[measured] FeB (layer in boronised steel case): Vickers hardness = 2000 kgf/mm²
[measured] HfC (Fm-3m, NaCl type, microhardness): Vickers hardness = 2830 kgf/mm²
[measured] V3N (hexagonal, approximate, microhardness): Vickers hardness = 1900 kgf/mm²
[measured] Mo (186 K): Vickers hardness = 267 kgf/mm²
[measured] Au (typical value): Vickers hardness = 35 kgf/mm²
[measured] CaF2 (Fm-3m, fluorite): Vickers hardness = 190 kgf/mm²
[measured] TiN (film, PVD coating on Ti-6Al-7Nb, 298 K): Vickers hardness = 2800 kgf/mm²
[measured] Nb80Si20 (amorphous, melt-quenched ribbon, 100 g load): Vickers hardness = 640 kgf/mm²